Values from experiment

Q: What heat of adsorption has been measured for Cr (film, evaporated film, initial heat, for O2, 298 K)?
A: 174 kcal/mol.

Task: give the experimental result for Ir ((111) face, for CO).
Answer: heat of adsorption 34 kcal/mol

Q: What heat of adsorption has been measured for GaAs (low coverage, approximate value, for Cs)?
A: 60 kcal/mol.

Q: What heat of adsorption has been measured for Mo (physisorption, approximate, for Xe)?
A: 8 kcal/mol.

Task: give the experimental result for Cr2O3 (for O2, 90 K).
Answer: heat of adsorption 25 kcal/mol

Q: What heat of adsorption has been measured for Rh (film, evaporated film, initial heat, for O2, 298 K)?
A: 120 kcal/mol.

Task: give the experimental result for Mo ((100) face, beta state, for N2).
Answer: heat of adsorption 87 kcal/mol

Q: What heat of adsorption has been measured for Ir ((321) face, fcc, maximum, initial low coverage, for Xe)?
A: 7.8 kcal/mol.

Q: What heat of adsorption has been measured for Cu2O (outgassed surface, for O2)?
A: 55 kcal/mol.

Task: give the experimental result for W (polycrystal, beta state, dissociative, approximate, for N2).
Answer: heat of adsorption 85 kcal/mol

Task: give the experimental result for Cu ((110) face, dissociative adsorption, approximate, for H2).
Answer: heat of adsorption 9 kcal/mol

Q: What heat of adsorption has been measured for CoCl2 (zero surface coverage, for n-nonane, 323 to 353 K)?
A: 11.5 kcal/mol.

Task: give the experimental result for Ir ((111) face, bond energy per adsorbed atom, for N).
Answer: heat of adsorption 127 kcal/mol

Task: give the experimental result for Au ((110) face, bond energy relative to gaseous O atom, for O).
Answer: heat of adsorption 78.9 kcal/mol

Q: What heat of adsorption has been measured for Ni ((111) face, low coverage, per adsorbed atom, for C)?
A: 171 kcal/mol.

Q: What heat of adsorption has been measured for Ni ((111) face, initial, low coverage, for CO)?
A: 26.5 kcal/mol.